Measured properties

Experiment gives CdS (with Au) a Schottky barrier for electrons of 0.77 eV. Experiment gives CdS (vacuum-cleaved surface, with Pt, 298 K) a Schottky barrier for electrons of 0.86 eV. Experiment gives MoS2 (exfoliated flake, with Au) a Schottky barrier for electrons of 0.126 eV. Experiments find that GaP (n-type, with Cr, 300 K) has a Schottky barrier for electrons of 1.18 eV. Experiments find that Si (with HfSi) has a Schottky barrier for electrons of 0.53 eV. Experiment gives SiC (P63mc, (0001) face, 6H, n-type, Cu deposited at room temperature, with Cu) a Schottky barrier for electrons of 1.22 eV. Experiments find that GaAs ((100) face, codeposited film series, pure Au end, with Au) has a Schottky barrier for electrons of 0.95 eV. Experiments find that GaN (2.9e+17 carriers per cm³, neutron-irradiated 20 h (DEN area), Ge-transmutation-doped n-type, ideality factor 1.20, with Pt) has a Schottky barrier for electrons of 0.8 eV. Experiments find that GaAs ((110) face, n-type, clean surface, with Au) has a Schottky barrier for electrons of 0.9 eV. Experiments find that Si (n-type, amorphous alloy contact, annealed, with W70Zr30) has a Schottky barrier for electrons of 0.58 eV. Experiments find that Si (n-type Si, with Ni2Si) has a Schottky barrier for electrons of 0.62 eV. Experiment gives In0.52Al0.48As (n-type, intimate contact, with In) a Schottky barrier for electrons of 0.91 eV. Experiments find that SiC (P63mc, (0001) face, 4H, as deposited, with Ni) has a Schottky barrier for electrons of 1.7 eV. Experiment gives In0.1Ga0.9N (film, 6e+17 carriers per cm³, n-type, Ir/Au bilayer contact, annealed at 400 C, with Ir) a Schottky barrier for electrons of 0.96 eV. Experiment gives SiC (P63mc, (000-1) face, 6H, n-type, C-face, as-deposited contact, with Mg) a Schottky barrier for electrons of 0.33 eV. Experiments find that GaAs ((110) face, in situ cleaved, n-type, with Ag) has a Schottky barrier for electrons of 0.82 eV.